Laboratory data

Ca2MgSi2O7 (akermanite, along a, 293 to 693 K) by measurement -> linear thermal expansion coefficient 10.7 10⁻⁶/K
Mn (293 K) by measurement -> linear thermal expansion coefficient 23.4 10⁻⁶/K
KH2PO4 (along [100], 298 K) by measurement -> linear thermal expansion coefficient 26.5 10⁻⁶/K
Cu (commercial copper, typical value) by measurement -> linear thermal expansion coefficient 16.7 10⁻⁶/K
LiLuF4 (along c, 100 K) by measurement -> linear thermal expansion coefficient 3.9 10⁻⁶/K
LiAlSiO4 (β-eucryptite, in the basal plane, 293 to 1273 K) by measurement -> linear thermal expansion coefficient 8.2 10⁻⁶/K
Ga (orthorhombic, mean value) by measurement -> linear thermal expansion coefficient 18 10⁻⁶/K
Pb (listed at 100 °C, possibly mean from 0 °C, 373 K) by measurement -> linear thermal expansion coefficient 29.4 10⁻⁶/K
ZrB2 (P6/mmm, AlB2 type, 298 to 1773 K) by measurement -> linear thermal expansion coefficient 6.98 10⁻⁶/K
Sc2O3 (cubic, 673 to 1473 K) by measurement -> linear thermal expansion coefficient 9.7 10⁻⁶/K
WC (hexagonal) by measurement -> linear thermal expansion coefficient 4.42 10⁻⁶/K
Al2O3 (ceramic, packaging ceramic, density 3.61 g/cm3) by measurement -> linear thermal expansion coefficient 6.9 10⁻⁶/K
SiO2 (amorphous, fused silica, 273 to 673 K) by measurement -> linear thermal expansion coefficient 0.59 10⁻⁶/K
Lu3Al5O12 (ceramic) by measurement -> linear thermal expansion coefficient 8.8 10⁻⁶/K
AlN (hexagonal) by measurement -> linear thermal expansion coefficient 3.9 10⁻⁶/K
PtTe2 (P-3m1, powder, Cd(OH)2 type, along c, 293 to 864 K) by measurement -> linear thermal expansion coefficient 27 10⁻⁶/K